Laboratory data

In0.53Ga0.47As by measurement -> melting point 1100 °C
P4S10 by measurement -> melting point 285 °C
BaZnO2 (approximate, on heating in oxygen, sample with minor BaO and ZnO) by measurement -> melting point 1150 °C
NiF2 (tetragonal) by measurement -> melting point 1474 °C
CaZrO3 (monoclinic) by measurement -> melting point 2330 °C
BaSi2 (congruent) by measurement -> melting point 1180 °C
SrSO4 (celestine) by measurement -> melting point 1605 °C
FeO (Fm-3m, NaCl type) by measurement -> melting point 1420 °C